Reported measurements

## Ti (hexagonal, from single-crystal elastic constants, Voigt and Reuss equal, 873 K)
Measured results
bulk modulus: 100 GPa

## CaSO4 (anhydrite, isotropic polycrystal average)
Measured results
bulk modulus: 62 GPa

## PbF2 (adiabatic, from elastic constants, 296 K)
Measured results
bulk modulus: 63 GPa

## Pb (approximate value, 293 K)
Measured results
bulk modulus: 46 GPa

## Cu (isothermal, corrected from adiabatic, 613.7 K)
Measured results
bulk modulus: 127 GPa

## Mg(OH)2 (isothermal)
Measured results
bulk modulus: 40 GPa

## Ca3Fe2(SiO4)3 (andradite garnet, adiabatic)
Measured results
bulk modulus: 157 GPa

## InSb (F-43m, zincblende)
Measured results
bulk modulus: 46 GPa

## ZnSe (F-43m, zincblende)
Measured results
bulk modulus: 62 GPa

## KF (Fm-3m, rocksalt, low-temperature limit)
Measured results
bulk modulus: 34 GPa

## Pb0.795Tl0.205 (from single-crystal elastic constants, 300 K)
Measured results
bulk modulus: 42 GPa

## MgSiO3 (enstatite, adiabatic)
Measured results
bulk modulus: 108 GPa